Measured properties

Au (dilute Fe impurity in the host metal, relative to alpha-Fe, for Fe) by measurement -> isomer shift 0.637 mm/s
FeS2 (Pa-3, pyrite, relative to iron metal; pyrite grains in coal fraction, for Fe, 298 K) by measurement -> isomer shift 0.27 mm/s
K3Na(FeO4)2 (P-3m1, powder, glaserite type, relative to alpha-Fe, for Fe, 298 K) by measurement -> isomer shift -0.89 mm/s
SnS (relative to alpha-Sn, for Sn) by measurement -> isomer shift 1.25 mm/s
SnF2 (α, relative to CaSnO3, for Sn) by measurement -> isomer shift 3.49 mm/s
CoGa1.7Fe0.3O4 (Fd-3m, polycrystal, spinel, A site, relative to Fe in Rh at 30 K, for Fe, 5 K) by measurement -> isomer shift 0.22 mm/s
Be3Al2Si6O18 (P6/mcc, powder, beryl (emerald), against alpha-Fe; dilute Fe2+ impurity at Al site, natural Goiás emerald, for Fe, 298 K) by measurement -> isomer shift 1.1 mm/s
SnO2 (relative to Mg2Sn at 77 K, for Sn) by measurement -> isomer shift -1.95 mm/s
FeSn2 (powder, relative to CaSnO3; mechanically alloyed, superparamagnetic powder, for Sn) by measurement -> isomer shift 2.116 mm/s
TeI4 (against 125I/Cu, for Te, 78 K) by measurement -> isomer shift 1.8 mm/s
SbSI (against CaSnO3 (121Sn source), for Sb, 77 K) by measurement -> isomer shift -15.2 mm/s
SnTe (Fm-3m, rock-salt, relative to alpha-Sn, for Sn) by measurement -> isomer shift 1.21 mm/s
Fe2.625Cr0.375Al0.5Si0.5 (relative to alpha-Fe; Fe with 8 Fe nearest neighbours (B site), for Fe, 298 K) by measurement -> isomer shift 0.053 mm/s
Fe (Fm-3m, fcc, relative to bcc Fe, for Fe) by measurement -> isomer shift -0.08 mm/s
Ag2CdSnS4 (relative to BaSnO3 source, for Sn) by measurement -> isomer shift 1.28 mm/s
LiSn (relative to BaSnO3, 1a site, for Sn, 298 K) by measurement -> isomer shift 2.38 mm/s